formula	density (measured) [g/cm³]
SrCoO3 (perovskite, from unit-cell volume)	5.605
Cu2ZnSnS4 (tetragonal)	4.6
Ti0.47V0.53 (bcc)	5.328
Si (p+ diffused layer)	2.33